Reported measurements

Ba2FeO4 (relative to alpha-Fe, for Fe, 85 K) | measured | isomer shift -0.15 mm/s